Values from experiment

Experiment gives Gd0.22Y0.78N (film, 4.2 K) a saturation magnetisation of 0.3 T.